Measured properties

As measured, Ni (film, Ni coating on stainless steel, before CVD) is found to have a unit cell of a = 3.52 Å.
ThC0.76 (ordered, basic B1 subcell of ordered phase, at transition, 1020 K) was studied experimentally, and its unit cell equals a = 5.34 Å.
TiIr (tetragonal (distorted CsCl)) was studied experimentally, and its unit cell equals a = 2.92 Å, c = 3.45 Å.
As measured, CO (P213, cubic) is found to have a unit cell of a = 5.64 Å.
As measured, (Lu0.75Y0.25)3Al5O12 (lightly Pr-doped, nominal composition) is found to have a unit cell of a = 11.94 Å.
As measured, La0.2Y0.8TiO3 (powder, orthorhombic perovskite, 298 K) is found to have a unit cell of a = 5.39 Å, b = 5.67 Å, c = 7.68 Å.
ThAl (TlI type) was studied experimentally, and its unit cell equals a = 11.45 Å, b = 4.42 Å, c = 4.19 Å.
Zn0.99Ni0.01O (P63mc, powder, wurtzite, nominal composition, calcined at 1100 C) was studied experimentally, and its unit cell equals c = 5.21 Å.
Tb2(SO4)3(H2O)8 (monoclinic) was studied experimentally, and its unit cell equals a = 18.25 Å, b = 6.73 Å, c = 13.51 Å.
CsTiF4 (P4/nmm, TlAlF4-related) was studied experimentally, and its unit cell equals a = 7.9 Å, c = 6.5 Å.
As measured, BaNpF6 (P-3c1, LaF3 type) is found to have a unit cell of a = 7.37 Å, c = 7.45 Å.
Sr14Cu24O41 (chain-ladder composite, orthorhombic) was studied experimentally, and its unit cell equals a = 11.47 Å.
As measured, V2C (P-3m1, Mo2C type, pseudohexagonal) is found to have a unit cell of a = 2.91 Å, c = 4.6 Å.
As measured, Tl4PbSe3 (tetragonal) is found to have a unit cell of a = 8.51 Å.
As measured, PdSe2 (distorted pyrite-type orthorhombic) is found to have a unit cell of a = 5.71 Å.
K2MoO4 was studied experimentally, and its unit cell equals a = 12.35 Å, b = 6.08 Å, c = 7.54 Å.
CuSe (klockmannite (deformed covellite type), 298 K) was studied experimentally, and its unit cell equals a = 14.21 Å, c = 17.25 Å.
HoBa2Cu3O7 (nominal O7) was studied experimentally, and its unit cell equals a = 3.82 Å.
Pb2(UO2)3(AsO4)2(OH)4(H2O)5 (hügelite) was studied experimentally, and its unit cell equals a = 8.13 Å, b = 17.27 Å, c = 7.01 Å.
Mg17Sr2 (P63/mmc, hexagonal) was studied experimentally, and its unit cell equals a = 10.5 Å, c = 10.3 Å.
Ce2O2S (P-3m1, Ce2O2S type) was studied experimentally, and its unit cell equals a = 4.01 Å, c = 6.83 Å.
Sr(Mn0.5W0.5)O3 (Fm-3m, (NH4)3FeF6 type) was studied experimentally, and its unit cell equals a = 8.01 Å.
LuFeO3 (Pbnm setting) was studied experimentally, and its unit cell equals a = 5.21 Å, b = 5.55 Å, c = 7.57 Å.
LaGaO3 (powder, orthorhombic, 298 K) was studied experimentally, and its unit cell equals a = 5.49 Å, b = 7.79 Å, c = 5.52 Å.